Measured properties

| formula | superconducting temperature [K], measured |
|---|---|
| Ca0.8La0.2FeAsH (20% La on Ca site, some O may replace H) | 47 |
| Sn (film) | 4.1 |
| URu2Si2 (polycrystal, specific-heat peak) | 1.1 |
| TlBa2Ca4Cu5O13 (P4/mmm, 1245, simple tetragonal) | 117 |
| Pd2HfAl (Fm-3m, polycrystal, L2_1 Heusler, onset) | 3.4 |
| BaBi3 (P4/mmm, AuCu type) | 5.7 |
| Zr0.50Nb0.50 (quenched) | 10 |
| Nb3Ga (Pm-3n, Cr3Si type, normally prepared, off stoichiometry) | 14 |
| HoBa2Cu3O7 (orthorhombic) | 92 |
| YBa2Cu3O6.5 (orthorhombic) | 45 |
| Er0.187Ho0.813Rh4B4 (reentrant superconductor, zero field) | 6 |
| Cd (P63/mmc, hcp) | 0.52 |
| LaMo6Se8 (Mo6PbS8 type) | 11 |
| YBa2Cu3O7 (ceramic, onset, approximate; oxygen content not stated; sintered in CO2/O2) | 90 |
| Nb0.50Zr0.45Hf0.05 (bcc β solid solution, cold-worked wire, nominal composition) | 10 |
| ErRh4B4 (reentrant superconductor) | 8.9 |
| Na2Ba6Si46 (Pm-3n, type I clathrate) | 4 |
| Bi2Sr2CaCu2O8 (film, Bi-2212, zero resistance) | 71 |
| HfMoNbTiZr (Im-3m, bcc) | 4.1 |
| Pb | 7.2 |
| YBa2Cu3O7 (oxygen-deficient O7-delta) | 92 |
| Tl2Ba2Ca2Cu3O10 (zero pressure, not optimally doped) | 100 |
| HgBa2CaCu2O6 (film, Hg-1212, laser-deposited and annealed; oxygen content 6+x) | 122 |
| (Bi1.6Pb0.4)Sr2Ca2Cu3O10 | 107 |
| Al (0.0001 impurity, annealed, large crystals) | 1.2 |
| CaRbFe4As4 (P4/mmm, 1144) | 35 |
| V (bcc) | 5.4 |
| Bi2Sr2Ca2Cu3O10 (film, 2223, zero resistance) | 105 |
| RuSr2Gd1.4Ce0.6Cu2O10 (I4/mmm, polycrystal, Ru-1222, onset; oxygen-deficient, O10-delta) | 59 |
| Er0.11Ho0.89Rh4B4 (upper transition of re-entrant superconductor) | 5.7 |
| TlBa2Ca2Cu3O9 (tetragonal Tl-1223) | 110 |
| Mo3Os (Pm-3n, A15, highest reported, composition may deviate from 3:1) | 13 |